Experiments find that B4C (298 K) has a Knoop hardness of 2900 kgf/mm².

Experiments find that SiC (load 0.05 kgf) has a Knoop hardness of 2580 kgf/mm².

Experiments find that HfC (823 K) has a Knoop hardness of 1000 kgf/mm².

Experiments find that ZrB2 (P6/mmm, ceramic, HK0.1, >95% dense, 473 K) has a Knoop hardness of 1850 kgf/mm².

Experiment gives Ge a Knoop hardness of 690 kgf/mm².

Experiments find that Sn has a Knoop hardness of 7 kgf/mm².

Experiments find that WC (P-6m2, (10-10) face, WC-type (Bh), prism plane, minimum over indenter direction, along [0001], 298 K) has a Knoop hardness of 1000 kgf/mm².

Experiment gives MgAl2O4 (Fd-3m, ceramic, spinel, approximate) a Knoop hardness of 1600 kgf/mm².

Experiment gives LiF a Knoop hardness of 110 kgf/mm².

Experiment gives InP (F-43m, sphalerite, H15 load) a Knoop hardness of 535 kgf/mm².

Experiment gives CdSe (P63mc, wurtzite) a Knoop hardness of 92 kgf/mm².

Experiments find that TlBr has a Knoop hardness of 12 kgf/mm².

Experiment gives ZnS (ceramic, Irtran-2, pressure-sintered) a Knoop hardness of 250 kgf/mm².

Experiments find that CaF2 (Fm-3m, (100) face, CaF2 type, along [100]) has a Knoop hardness of 178 kgf/mm².

Experiment gives ZnS (F-43m, zincblende, 300 K) a Knoop hardness of 178 kgf/mm².

Experiment gives SiO2 (film) a Knoop hardness of 780 kgf/mm².

Experiments find that ZnSe (F-43m, zincblende, Cr2+-doped laser material, 300 K) has a Knoop hardness of 120 kgf/mm².

Experiments find that CaF2 has a Knoop hardness of 158 kgf/mm².

Experiment gives NaF a Knoop hardness of 60 kgf/mm².

Experiments find that WC (hexagonal, 1173 K) has a Knoop hardness of 1500 kgf/mm².

Experiments find that MgO (100 g load) has a Knoop hardness of 370 kgf/mm².

Experiment gives B4C (100 g load) a Knoop hardness of 2760 kgf/mm².

Experiments find that TiB2 (ceramic, 1000 g load) has a Knoop hardness of 2700 kgf/mm².

Experiment gives B a Knoop hardness of 2700 kgf/mm².

Experiment gives MgO (ceramic) a Knoop hardness of 700 kgf/mm².

Experiments find that Al2O3 (ceramic, HK0.1 load, >99% pure) has a Knoop hardness of 1930 kgf/mm².

Experiment gives SiC (ceramic, α (mainly 6H), 2 kg load; hot-pressed, Al-based sintering aid) a Knoop hardness of 2100 kgf/mm².

Experiments find that MgAl2O4 (Fd-3m, spinel) has a Knoop hardness of 1140 kgf/mm².

Experiment gives TiN (film, HK 0.05, 4 um random arc coating on cemented carbide) a Knoop hardness of 3300 kgf/mm².

Experiments find that Fe3C (cementite) has a Knoop hardness of 1150 kgf/mm².

Experiments find that SiC (P63mc, (10-10) face, 6H, 100 g load, indenter parallel to c axis) has a Knoop hardness of 2130 kgf/mm².

Experiment gives SiC (ceramic, 0.1 kg load, density 3.13 g/cm3) a Knoop hardness of 2800 kgf/mm².